Laboratory data

By experiment, one obtains for Mg2SnO4 (Fd-3m, spinel, against SnO2; octahedral Sn4+, for Sn, 298 K) an isomer shift of 0.12 mm/s.